Experimental results

LiNH2 (tetragonal) was studied experimentally, and its melting point equals 374 °C.
BaGe2 (incongruent) was studied experimentally, and its melting point equals 1050 °C.
As measured, FeAl2O4 is found to have a melting point of 1797 °C.
Cs2SeO4 was studied experimentally, and its melting point equals 1003 °C.